Experimental results

When ZnO (P63mc, polycrystal, ZnO structure) is measured, the transverse speed of sound is 2.8 km/s. When CaCO3 (R-3c, calcite) is measured, the transverse speed of sound is 3.42 km/s. When Mg2SiO4 (forsterite, displacement along [1-10], along [110]) is measured, the transverse speed of sound is 5.35 km/s. When CaCO3 (aragonite) is measured, the transverse speed of sound is 3.6 km/s. Researchers measured RbCl (Fm-3m, rock salt, Hill average from single-crystal stiffnesses, 300 K) and found that its transverse speed of sound is 1.662 km/s. When Mg0.85Fe0.15SiO3 (orthopyroxene, displacement along [001], along [110]) is measured, the transverse speed of sound is 4.893 km/s. Researchers measured Ag (quasi-isotropic, 298 K) and found that its transverse speed of sound is 1.656 km/s. Researchers measured SiO2 (quartz, average for zero-porosity isotropic aggregate) and found that its transverse speed of sound is 4.09 km/s. Researchers measured CaCO3 (Pnma, aragonite) and found that its transverse speed of sound is 3.6 km/s. When NaCl (Fm-3m, rock salt, Hill average of measured single-crystal constants, 300 K) is measured, the transverse speed of sound is 2.612 km/s. Researchers measured Ge (along [001], 77 K) and found that its transverse speed of sound is 3.5733 km/s. When Mg0.85Fe0.15SiO3 (pyroxene) is measured, the transverse speed of sound is 4.76 km/s. When MgAl5.2O8.8 (Fd-3m, spinel, along [001]) is measured, the transverse speed of sound is 6.598 km/s. Researchers measured W and found that its transverse speed of sound is 2.9092 km/s. Researchers measured InAs (along [111], 293 K) and found that its transverse speed of sound is 2.14 km/s. When Mg2SiO4 (forsterite, displacement along [1-10], along [110]) is measured, the transverse speed of sound is 5.35 km/s.